compound, source, melting point [°C]
Na2WO4, experimental, 695.5
Ti, experimental, 1668
XeOTeF5(AsF6), experimental, 160
GeO2, experimental, 1086
LaBi (congruent), experimental, 1615
PdTe (hexagonal), experimental, 745
LiNb3O8 (monoclinic), experimental, 1230
"Pb5TeO8 (monoclinic, incongruent)", experimental, 828
Ce2Sn3, experimental, 1165
K7.2Ho3.6(SO4)9 (congruent), experimental, 1060
Ar (solid), experimental, -189.34
Pd0.503Ag0.497 (solidus), experimental, 1290
ZnO (hexagonal), experimental, 1974
ThS2, experimental, 1905
K2UCl6, experimental, 622
Zr, experimental, 1851
HgPb2 (body-centred tetragonal), experimental, 145
Ca3Si2O7 (incongruent), experimental, 1464
B2H6 (triple point), experimental, -164.85
"Al2O3 (polycrystal, α, continuous fibre, >99% pure, nominal)", experimental, 2045
Er(NO3)3(H2O)4, experimental, 84
Be13Ba, experimental, 1807
CaAl4O7, experimental, 1770
HBO2 (orthorhombic), experimental, 176